## Ba0.5Sr0.5Nb2O6 (P4bm, 298 K)
Experimental results
static permittivity: 450

## BeO (ceramic, at 1 GHz, 99.5% BeO, 2.9 g/cm3, 298 K)
Experimental results
static permittivity: 6.5

## BeO (ceramic, sintered, specific gravity 2.90, at 10 GHz, 298 K)
Experimental results
static permittivity: 6.7

## NaNbO3 (approximate value)
Experimental results
static permittivity: 209

## S (at 0.1-1 kHz, along b, 298 K)
Experimental results
static permittivity: 3.95

## LaYO3 (film, La2O3 and Y2O3 combined 1:1)
Experimental results
static permittivity: 29

## Si (approximate, high-resistivity silicon)
Experimental results
static permittivity: 11.9

## AgInTe2 (along perpendicular to [111], 300 K)
Experimental results
static permittivity: 8.1

## ZnAl1.9(Zn0.5Ti0.5)0.1O4 (ceramic, spinel, at microwave frequency)
Experimental results
static permittivity: 9.1

## HfO2 (film, 50 nm ALD film on copper, +/-2)
Experimental results
static permittivity: 16

## NaBr (Fm-3m, NaCl structure, 300 K)
Experimental results
static permittivity: 6.29

## Sr0.8Ca0.2Bi4Ti4O15 (ceramic, Fe2O3 added, 298 K)
Experimental results
static permittivity: 143.7

## Ba4Sm8.33EuTi18O54 (pseudo-tungsten-bronze, at microwave frequency)
Experimental results
static permittivity: 78.7

## Ba1.6Na1.4Li0.4Nb5O15 (tungsten bronze, along c)
Experimental results
static permittivity: 50

## SiO2 (amorphous, at 10 GHz, 298 K)
Experimental results
static permittivity: 3.75

## HfO2 (film, approximate)
Experimental results
static permittivity: 19

## LiNbO3 (clamped, congruent, 2 mol% ZrO2, along c, 298 K)
Experimental results
static permittivity: 25

## Sn2P2S6 (ferroelectric, eps11, at 1 kHz, brown crystal, along x-axis, 298 K)
Experimental results
static permittivity: 300

## Ba3MgTa2O9 (ceramic, perovskite, microwave, 7 GHz)
Experimental results
static permittivity: 25

## LiNbO3 (trigonal, along c, 298 K)
Experimental results
static permittivity: 28.7

## LiMgPO4 (ceramic, microwave frequency, sintered tape)
Experimental results
static permittivity: 6.4

## BaTi0.9Hf0.1O3 (ceramic, rhombohedral, 298 K)
Experimental results
static permittivity: 1450

## Pb(Mg0.2333Nb0.4667Ti0.3)O3 (pseudo-tetragonal (4mm), poled along [001], clamped, along a)
Experimental results
static permittivity: 3307

## Al2O3 (ceramic, 99.5% alumina substrate, sp gr 3.89)
Experimental results
static permittivity: 10.1

## Al2O3 (ceramic, alumina porcelain, at 10 MHz, 298 K)
Experimental results
static permittivity: 8.95

## Ba2NaNb5O15 (constant strain, along a)
Experimental results
static permittivity: 222

## BaTiO3 (ceramic, oxalate powder, sintered at 1300 C, grain size 4.3 um, 293 K)
Experimental results
static permittivity: 3150

## CaTi0.5Al0.25Nb0.25O3 (ceramic, at 7 GHz)
Experimental results
static permittivity: 48

## Li2MoO4 (ceramic, microwave frequency)
Experimental results
static permittivity: 5.5

## SnTe (Fm-3m, rock salt, 300 K)
Experimental results
static permittivity: 1500

## TiO2 (P42/mnm, rutile, microwave or radio frequency, along a)
Experimental results
static permittivity: 88

## SiO2 (quartz, for ST-X SAW cut)
Experimental results
static permittivity: 4.5